Au (electrodeposit) was studied experimentally, and its Young's modulus equals 74 GPa.
C (Fd-3m, diamond) was studied experimentally, and its Young's modulus equals 1140 GPa.
As measured, Al2O3 is found to have a Young's modulus of 393 GPa.
Gd3Sc2Ga3O12 (Ia-3d, garnet) was studied experimentally, and its Young's modulus equals 212 GPa.
Cu (polycrystal, cold-rolled) was studied experimentally, and its Young's modulus equals 124 GPa.
As measured, MoSe2 (monolayer, free-standing CVD monolayer or bilayer, converted from 127 N/m, in the basal plane) is found to have a Young's modulus of 177 GPa.
As measured, Rh is found to have a Young's modulus of 390 GPa.
As measured, Co0.5Zn0.5Fe2O4 (polycrystal, sintered, measured density 5.19 g/cm3) is found to have a Young's modulus of 164 GPa.